Values from experiment

## Pt (from cubic single-crystal elastic constants, 300 K)
Measured results
bulk modulus: 283 GPa

## Li (bcc)
Measured results
bulk modulus: 13 GPa

## BaTiO3 (polycrystal, tetragonal perovskite, adiabatic, 298 K)
Measured results
bulk modulus: 136 GPa

## W
Measured results
bulk modulus: 332 GPa

## RbBr (from single-crystal elastic constants, 220 K)
Measured results
bulk modulus: 14 GPa

## MnO (adiabatic, isotropic average, 300 K)
Measured results
bulk modulus: 149 GPa

## AgGaS2 (I-42d, chalcopyrite)
Measured results
bulk modulus: 67 GPa

## Cr2AlC (211 MAX phase)
Measured results
bulk modulus: 165 GPa

## Gd
Measured results
bulk modulus: 38 GPa

## CaMgSi2O6 (C2/c, diopside, adiabatic, 298 K)
Measured results
bulk modulus: 115 GPa

## NaCl (cubic, from single-crystal elastic constants, 293 K)
Measured results
bulk modulus: 25 GPa

## Cu (from C11 and C12)
Measured results
bulk modulus: 137 GPa

## Y3Fe5O12 (garnet, from single-crystal stiffnesses, 298 K)
Measured results
bulk modulus: 163 GPa

## Ba8Ge43 (three framework vacancies per formula unit, 298 K)
Measured results
bulk modulus: 53 GPa

## Hg2Br2 (tetragonal, Hill average of single-crystal constants, 298 K)
Measured results
bulk modulus: 20 GPa

## Cd (isothermal, 80 K)
Measured results
bulk modulus: 51 GPa

## KF (cubic, derived from single-crystal elastic constants, 180 K)
Measured results
bulk modulus: 34 GPa

## Fe3Al2Si3O12 (Ia-3d, almandine)
Measured results
bulk modulus: 178 GPa

## MgO
Measured results
bulk modulus: 154 GPa

## SnO2 (Pnma, PbCl2 type)
Measured results
bulk modulus: 417 GPa

## BN (3-coordinate)
Measured results
bulk modulus: 37 GPa

## Fe (ε (hcp), high-pressure phase, extrapolated to zero pressure, derivative assumed 4)
Measured results
bulk modulus: 208 GPa

## Cu (Fm-3m, fcc, adiabatic, 4 K)
Measured results
bulk modulus: 142 GPa

## Mg
Measured results
bulk modulus: 36 GPa